compound	optical gap (measured) [eV]
BiOCl (powder, indirect, solvothermally made powder, diffuse reflectance Tauc plot, 298 K)	3.37
CuIn0.84Ga0.16Se2 (film, grown by electrodeposition)	1.07